Laboratory data

| composition | heat capacity [J/(mol K)], measured |
|---|---|
| ZrSiO4 (I41/amd, zircon, mean over range, 294 to 324 K) | 101 |
| NaOH (298 K) | 57 |
| FeAs2 (323 K) | 74 |
| MgO (Fm-3m, periclase, 298.15 K) | 37 |
| NaOH (298 K) | 60 |
| NH4F (solid, 298 K) | 65 |
| Ta2C (298.15 K) | 61 |
| Pb (normal state, 300 K) | 27 |
| S (297 K) | 22 |
| Rh (293 K) | 26 |
| SiC (beta, CVD) | 28 |
| KCN | 65 |
| Li (293 to 373 K) | 24 |
| Ca | 25 |
| LiYF4 (Nd-doped) | 136 |
| NaCl (Fm-3m, rock salt, mean over 32-212 F, 273 to 373 K) | 51 |
| Si (film, LPCVD polycrystalline, 298 K) | 20 |
| Na2S2O3(H2O)5 (I, 298 K) | 361 |
| Nb (293 K) | 25 |
| U4O9 (297 K) | 298 |
| Ti (commercially pure, 99.0%, 298 K) | 25 |
| BeAl2O4 (300 K) | 106 |
| NiF2 (P42/mnm, 298 K) | 64 |
| CsClO4 (298 K) | 108 |
| Si (diamond, 298 K) | 19 |
| Pb(BO2)2 (298 K) | 108 |
| Cu (rounded value applied over 20-100 C) | 24 |
| CaSO4(H2O)2 (gypsum, 293 K) | 187 |
| NaI (fcc, 298 K) | 52 |
| Cr2O3 | 119 |
| PbO (273 K) | 45 |
| Ag | 25 |